{"formula": "H2O (hexagonal ice)", "source": "measured", "elastic constant C11 [GPa]": 13.9}
{"formula": "KI (cubic, 298 K)", "source": "measured", "elastic constant C11 [GPa]": 27.4}
{"formula": "SiO2 (amorphous, quartz glass)", "source": "measured", "elastic constant C11 [GPa]": 78.5}
{"formula": "Si (cubic, 298 K)", "source": "measured", "elastic constant C11 [GPa]": 165}
{"formula": "Cu0.9547Zn0.0453", "source": "measured", "elastic constant C11 [GPa]": 163.4}
{"formula": "Bi12GeO20 (I23)", "source": "measured", "elastic constant C11 [GPa]": 120}
{"formula": "KH2PO4 (tetragonal)", "source": "measured", "elastic constant C11 [GPa]": 71.2}
{"formula": "KCl0.618Br0.382 (298 K)", "source": "measured", "elastic constant C11 [GPa]": 37.64}
{"formula": "Cu0.77Zn0.23 (α)", "source": "measured", "elastic constant C11 [GPa]": 144.7}
{"formula": "RbH2PO4 (I-42d, tetragonal, 283 K)", "source": "measured", "elastic constant C11 [GPa]": 67}
{"formula": "Ag (cubic, 298 K)", "source": "measured", "elastic constant C11 [GPa]": 122}
{"formula": "Fe2.22Mg0.60Ca0.09Mn0.09Al2Si3O12 (garnet, 298 K)", "source": "measured", "elastic constant C11 [GPa]": 306.2}
{"formula": "Sn (tetragonal, adiabatic, 468 K)", "source": "measured", "elastic constant C11 [GPa]": 76.2}
{"formula": "Al (Fm-3m, fcc, adiabatic, 300 K)", "source": "measured", "elastic constant C11 [GPa]": 106.43}
{"formula": "InSb (cubic)", "source": "measured", "elastic constant C11 [GPa]": 68.4}
{"formula": "Cu", "source": "measured", "elastic constant C11 [GPa]": 176}